Reported measurements

Q: What unit cell has been measured for CaHf4O9 (Φ1, monoclinic)?
A: a = 17.698 Å, b = 14.5 Å, c = 12.021 Å.

Task: give the experimental result for CsAlTiO4 (powder, ABW type, Imma setting).
Answer: unit cell a = 8.981 Å, b = 5.735 Å, c = 9.955 Å